Tm (P63/mmc, hcp, along a) by measurement -> unit cell a = 3.538 Å
Na2Fe(SO4)2(OH)(H2O)3 (sideronatrite) by measurement -> unit cell a = 7.27 Å, b = 20.5 Å, c = 7.15 Å
NbBr5 (orthorhombic) by measurement -> unit cell a = 12.92 Å, b = 18.6 Å, c = 6.125 Å
LiH (Fm-3m, rock-salt, deuteride, 7LiD isotopic composition, 152 K) by measurement -> unit cell a = 4.054 Å
Cr (I-43m, γ (A12), electrolytic) by measurement -> unit cell a = 8.72 Å
Dy(OH)3 (P63/m) by measurement -> unit cell a = 6.28 Å, c = 3.57 Å
LiLuO2 (α-LiFeO2 type) by measurement -> unit cell a = 4.37 Å, c = 9.95 Å
NaTaO3 (perovskite (E2_1), indexed as cubic perovskite type) by measurement -> unit cell a = 3.89 Å
InSe (rhombohedral) by measurement -> unit cell c = 25 Å
Mn2GeS4 (orthorhombic) by measurement -> unit cell b = 7.454 Å
GaPO4 (alpha-quartz type, 298 K) by measurement -> unit cell a = 4.901 Å, c = 11.048 Å
BaSe(S2O3)2(H2O)2 by measurement -> unit cell a = 4.98 Å, b = 10.36 Å, c = 22.2 Å
Sr0.87Ti4(OH)2.26O1.74(SiO4)3(H2O)4 (P-43m, pharmacosiderite type, Sr-exchanged ivanyukite) by measurement -> unit cell a = 7.834 Å
(BaTiO3)0.9(SmNbO4)0.1 (ceramic, tetragonal perovskite, 298 K) by measurement -> unit cell a = 3.997 Å, c = 4.016 Å
In6Sb4Se9Te6 (hexagonal) by measurement -> unit cell a = 4.04 Å, c = 29.35 Å
Pt (Fm-3m, fcc, foil) by measurement -> unit cell a = 3.9 Å
Pr3Ni4Ge4 (U3Ni4Si4 type) by measurement -> unit cell a = 4.098 Å, b = 4.182 Å, c = 24.013 Å
PrSi2 (GdSi2 type, along b) by measurement -> unit cell b = 4.16 Å
NpC (Fm-3m, NaCl type) by measurement -> unit cell a = 5.003 Å
NdNi2B2C (I4/mmm, 298 K) by measurement -> unit cell a = 3.686 Å
Co3O4 (Fd-3m, powder, spinel, calcined catalyst powder, 36.8 nm crystallites) by measurement -> unit cell a = 8.063 Å
K2((NpO2)3B10O16(OH)2(NO3)2) (monoclinic, 100 K) by measurement -> unit cell a = 6.599 Å, b = 16.026 Å, c = 11.053 Å
RbCdF3 (Pm-3m, cubic perovskite) by measurement -> unit cell a = 4.399 Å
Mn0.9Zn0.5Fe1.6O4 (film, spinel, 298 K) by measurement -> unit cell a = 8.416 Å